Experimental results

Q: What heat of adsorption has been measured for Ni (powder, initial heat, metal powder, for H2)?
A: 21 kcal/mol.

Task: give the experimental result for W (desorption energy, dilute layer, for Th).
Answer: heat of adsorption 177 kcal/mol